Q: What birefringence has been measured for NaCa2Mg4Al3Si6O22(OH)2 (at 589 nm, pargasite)?
A: 0.02.

Q: What birefringence has been measured for MgAlBO4 (at 589 nm, sinhalite, natural crystal containing some iron)?
A: 0.038.

Task: give the experimental result for Be3Al2Si6O18 (beryl, goshenite, colourless variety).
Answer: birefringence 0.008

Task: give the experimental result for Tl2Ni(SO4)2(H2O)6 (at 589 nm, monoclinic Tutton's salt).
Answer: birefringence 0.02

Task: give the experimental result for PbO (massicot).
Answer: birefringence 0.2

Task: give the experimental result for GaSe (P-6m2).
Answer: birefringence 0.34

Task: give the experimental result for Al2O3 (sapphire).
Answer: birefringence 0.009

Task: give the experimental result for SiO2 (at 589 nm, quartz (chalcedony)).
Answer: birefringence 0.009